[measured] NbP2 (NbAs2 type): monoclinic angle β = 119 °